composition	Debye temperature (experimental) [K]
Mo (298 K)	377
Eu2CuO4 (I4/mmm, ceramic, T', Eu site only, not whole lattice; sintered 1100 C, for Eu)	195
Be (calorimetric)	1100
ThS2 (Pnma, PbCl2 type, derived from heat capacity at 51 to 298 K, calorimetric)	380
Pt (polycrystal, from polycrystalline elastic constants, isotropic averaging, elastic)	226
Cu (room temperature fit, calorimetric, 298 K)	315
MgF2 (tetragonal)	535
Al	394
Ca (fitted to room-temperature data, calorimetric, 298 K)	230
Mo (fit to specific heat near half the Debye temperature, calorimetric)	379
K (from specific heat near T = half the Debye temperature, calorimetric)	100
MgO (Fm-3m, rock salt, from elastic constants, Hill average, elastic, 293 K)	940.7
V2AlC (211 MAX phase, calorimetric)	681
NbC0.964	740
Mo (limit at 0 K, elastic)	474
AgCl (determined at T about half the Debye temperature, calorimetric)	180